| formula | refractive index, measured |
|---|---|
| BN (at 500 nm, hexagonal, along c, 300 K) | 1.66 |
| NaBePO4 (at 589 nm, beryllonite, monoclinic mineral) | 1.558 |
| K2ZrF6 (at 589 nm, monoclinic, single value listed for a biaxial crystal) | 1.465 |
| ZnMn2O4 (at 589 nm, hetaerolite, in the basal plane) | 2.34 |
| Na2B4O7(H2O)10 (at 589 nm, borax, greatest principal value, 298 K) | 1.472 |
| (UO3)4(H2O)5 (at 589 nm, orthorhombic, greatest principal value) | 1.91 |
| Ca(B(OH)4)2(H2O)2 (P2/c, at 589 nm, hexahydroborite, middle principal value) | 1.503 |
| GaP (F-43m, zincblende, at photon energy near the band gap) | 3.45 |
| NaMgCl3 (at 589 nm, least principal value) | 1.586 |
| KNbO3 (at 488 nm, orthorhombic, along c, 298 K) | 2.2275 |
| Al2O3 (at 435.8 nm, ruby, Cr-doped (ruby), in the basal plane, 295 K) | 1.7812 |
| Fe2O3 (R-3c, at 589 nm, hematite, least principal value) | 2.87 |
| SrAl12O19 (at 589 nm, least principal value) | 1.694 |
| KF(H2O)2 (Pmc21, at 589 nm, orthorhombic, least principal value) | 1.345 |
| Be3Al2Si6O18 (at 589 nm, beryl, synthetic emerald with 2% Cr2O3, along c) | 1.573 |
| Cs2Co(SO4)2(H2O)6 (at 434 nm, middle principal value) | 1.5188 |
| PbAl2(CO3)2(OH)4(H2O)2 (at 589 nm, dundasite, greatest principal value) | 1.742 |
| Ca3Fe2(SiO4)3 (andradite garnet (demantoid), approximate, natural gem variety) | 1.89 |
| Fe (film, at 644 nm, electrolytically deposited) | 3.06 |
| Al (film, at 700 nm) | 1.5 |
| KAl3Si3O10(OH)2 (at 589 nm, muscovite, natural rose variety, trace Mn, middle principal value) | 1.586 |
| LiAlSi4O10 (at 589 nm, petalite, monoclinic, least principal value) | 1.504 |
| ZrSiO4 (at 589 nm, zircon, natural, 1.3 wt% HfO2, in the basal plane) | 1.93 |
| CaF2 | 1.42 |
| KHCO3 (P21/c, at 656.3 nm, kalicinite, middle principal value) | 1.4794 |
| ZrSiO4 (at 589 nm, zircon, along c) | 1.984 |
| Cu3(CO3)2(OH)2 (at 589 nm, azurite, middle principal value) | 1.76 |
| Ca3Fe2(SiO4)3 (Ia-3d, at 589 nm, garnet (andradite), pure synthetic) | 1.887 |
| Co(NO3)2(H2O)6 (at 589 nm) | 1.55 |
| ZnS (powder, pigment, mean index) | 2.37 |
| MgO (at 5000 nm, Kodak Irtran 5) | 1.637 |
| NaAlAsO4F (at 589 nm, durangite) | 1.673 |